{"formula": "Re (at 248 nm, mainly polished surfaces, 298 K)", "source": "lab-measured", "reflectance [%]": 56}
{"formula": "NiTeSe (at 650 nm, kitkaite, in the basal plane)", "source": "lab-measured", "reflectance [%]": 63}
{"formula": "AgBi3S5 (C2/m, at 640 nm, pavonite, R2, higher of two polarised values)", "source": "lab-measured", "reflectance [%]": 46}
{"formula": "Ge (at 500 nm, mainly polished surfaces, 298 K)", "source": "lab-measured", "reflectance [%]": 49}
{"formula": "Cr (film, at 4000 nm, electrodeposited, 100 um thick)", "source": "lab-measured", "reflectance [%]": 88}
{"formula": "Fe2O3 (R-3c, at 600 nm, hematite, mean of natural grains, unpolarised, specular)", "source": "lab-measured", "reflectance [%]": 27}
{"formula": "Fe2O3 (hematite, white light, mean value, natural mineral)", "source": "lab-measured", "reflectance [%]": 28}
{"formula": "Fe3O4 (Fd-3m, magnetite, inverse spinel, approximate, polished section in air)", "source": "lab-measured", "reflectance [%]": 21}
{"formula": "ZnS (P63mc, wurtzite, visible light)", "source": "lab-measured", "reflectance [%]": 17}
{"formula": "Ni (at 650 nm, electrolytic, polished)", "source": "lab-measured", "reflectance [%]": 67}
{"formula": "Fe (Im-3m, at 1000 nm, alpha, bcc)", "source": "lab-measured", "reflectance [%]": 65}
{"formula": "AsS (at 546 nm, realgar)", "source": "lab-measured", "reflectance [%]": 22}
{"formula": "Ag (at 1060 nm, 298 K)", "source": "lab-measured", "reflectance [%]": 96}
{"formula": "InSb (at 826.6 nm, calculated from measured dielectric constants)", "source": "lab-measured", "reflectance [%]": 41}
{"formula": "NiS (millerite, white light (3050 K source), relative to pyrite 54.5%, mean over orientations, 298 K)", "source": "lab-measured", "reflectance [%]": 57}
{"formula": "Ni (at 385 nm, polished mirror)", "source": "lab-measured", "reflectance [%]": 50}